Laboratory data

Experiment gives Pb a heat capacity of 27.2 J/(mol K). Experiment gives Gd (298 K) a heat capacity of 37.1 J/(mol K). Experiments find that Pb (Regnault 1840s value) has a heat capacity of 27.22 J/(mol K). Experiment gives Mg2SiO4 (olivine, 298 K) a heat capacity of 119.2 J/(mol K). Experiments find that AlAs (298.15 K) has a heat capacity of 45.8 J/(mol K). Experiments find that Au has a heat capacity of 26.31 J/(mol K). Experiments find that Ag (rounded mean value near room temperature, 298 K) has a heat capacity of 27 J/(mol K). Experiment gives LiH (300 K) a heat capacity of 29.15 J/(mol K). Experiment gives CaCO3 (aragonite, 298 K) a heat capacity of 82.3 J/(mol K). Experiments find that ZnSO4(H2O)7 (mean over the temperature range, 288 to 303 K) has a heat capacity of 418 J/(mol K). Experiments find that Lu (298 K) has a heat capacity of 26.9 J/(mol K). Experiment gives Cr23C6 (298.15 K) a heat capacity of 629 J/(mol K). Experiments find that B2O3 (amorphous, 298 K) has a heat capacity of 62.8 J/(mol K). Experiment gives MnCl2 (298 K) a heat capacity of 72.97 J/(mol K). Experiment gives Co (hex, 298 K) a heat capacity of 24.8 J/(mol K). Experiment gives Eu (300 K) a heat capacity of 27 J/(mol K). Experiment gives Ta2C (P-3m1, hexagonal, 298 K) a heat capacity of 60.9 J/(mol K). Experiments find that Li (298 K) has a heat capacity of 25.3 J/(mol K). Experiment gives Mg3Sb2 (290 to 373 K) a heat capacity of 120 J/(mol K). Experiment gives Si (298 K) a heat capacity of 19.04 J/(mol K). Experiment gives Pu (mean over the range, 273 to 373 K) a heat capacity of 34.2 J/(mol K). Experiments find that FeO (298 K) has a heat capacity of 51.1 J/(mol K). Experiments find that Ti has a heat capacity of 25.25 J/(mol K). Experiment gives Se (298 K) a heat capacity of 26.76 J/(mol K).